Laboratory data

In the laboratory, KCl (80 K) shows an elastic constant C12 of 5.8 GPa.
According to lab measurements, Ag3AsS3 (proustite, 293 K) has an elastic constant C12 of 31.8 GPa.
In the laboratory, Sr8Ga16Ge30 (298 K) shows an elastic constant C12 of 41 GPa.
According to lab measurements, LiNbO3 (constant electric field) has an elastic constant C12 of 53 GPa.
According to lab measurements, Ni (low reliability, 300 K) has an elastic constant C12 of 150 GPa.
In the laboratory, Cu0.9231Si0.0769 shows an elastic constant C12 of 126 GPa.
In the laboratory, V (cubic, 200 K) shows an elastic constant C12 of 119.1 GPa.
According to lab measurements, Si0.50Ge0.50 (film, 80 Å film on Si(100), fitted, 298 K) has an elastic constant C12 of 54.7 GPa.
According to lab measurements, Ag0.9693Mg0.0307 (298 K) has an elastic constant C12 of 89.8 GPa.
In the laboratory, GaAs (F-43m, zincblende, recommended value, 300 K) shows an elastic constant C12 of 53.8 GPa.
According to lab measurements, SrSO4 (celestite, 298 K) has an elastic constant C12 of 77 GPa.
In the laboratory, Fe (α, 298 K) shows an elastic constant C12 of 140 GPa.
According to lab measurements, InAs (F-43m, zincblende, 298 K) has an elastic constant C12 of 45 GPa.
According to lab measurements, KBr (fcc, adiabatic, 300 K) has an elastic constant C12 of 5.2 GPa.
According to lab measurements, NaCl (Fm-3m, halite, 800 K) has an elastic constant C12 of 10.42 GPa.
In the laboratory, InSb (F-43m, sphalerite, extrapolated to 0 K, 0 K) shows an elastic constant C12 of 37.88 GPa.